Experimental results

Experiments find that Al(OH)3 (beta trihydrate) has a static permittivity of 9.4.